Laboratory data

[experimental] GaN (intrinsic material, 298 K): breakdown field = 3 MV/cm
[experimental] SiO2 (amorphous, film, vapour-deposited oxide): breakdown field = 5 MV/cm
[experimental] SiO2 (quartz, dc, 0.005 cm thick, 293 K): breakdown field = 6 MV/cm
[experimental] ZnS (film, evaporated film, about 1 um thick, 298 K): breakdown field = 1.7 MV/cm
[experimental] Al2O3 (film, low-temperature pyrolytic film): breakdown field = 7 MV/cm
[experimental] GaN (P63mc, wurtzite): breakdown field = 3 MV/cm
[experimental] InP (300 K): breakdown field = 0.5 MV/cm
[experimental] SiO2 (amorphous): breakdown field = 0.1 MV/cm